composition, source, melting point [°C]
CaTiO3 (perovskite), measured, 1970
CeB6 (cubic), measured, 2550
Na2SeO4, measured, 777
K2UCl6, measured, 650